Experimental results

composition, source, unit cell
"K3UF7 (Fm-3m, cubic, disordered form, rapidly cooled from melt)", measured, a = 9.22 Å
"RbF (Fm-3m, rock-salt)", measured, a = 5.66 Å
"Ta3Si (P42/n, Ti3P type)", measured, "a = 10.19 Å, c = 5.17 Å"
Ga0.5In1.5Se3 (β-In2Se3 type), measured, "a = 7.02 Å, c = 19.11 Å"
Ca2Fe7O11 (powder), measured, "a = 9.96 Å, b = 3.03 Å, c = 15.77 Å"
CuYbPbSe3 (orthorhombic), measured, a = 10.407 Å
"Co2Ta (γ, hexagonal)", measured, "a = 4.72 Å, c = 15.39 Å"
"UBi (Fm-3m, sodium chloride structure)", measured, a = 6.364 Å
K2Mg(SO4)2(H2O)6 (H4_4 ((NH4)2Mg(SO4)2(H2O)6 type)), measured, "a = 9.04 Å, b = 12.24 Å, c = 6.1 Å"
"Th(ReO4)4(H2O)4 (powder, modification formed by hydrating anhydrous Th(ReO4)4)", measured, "a = 13.7 Å, b = 8.62 Å, c = 7.22 Å"
"Na2PrF6 (powder, γ-Na2UF6 type, orthorhombic)", measured, "a = 5.54 Å, b = 3.97 Å, c = 11.57 Å"
"Y0.8Pr0.2Ba2Cu3O6.76 (ceramic, orthorhombic)", measured, "a = 3.83 Å, b = 3.89 Å, c = 11.685 Å"